Experimental results

Researchers measured AgInTe2 (amorphous, film, at 650 nm) and found that its refractive index is 3.3.